{"formula": "Rb0.5Cs0.5CoF3 (6H)", "source": "experimental", "magnetic order": "ferrimagnetic"}
{"formula": "ThMn2Si2 (I4/mmm, ThCr2Si2 type)", "source": "experimental", "magnetic order": "antiferromagnetic"}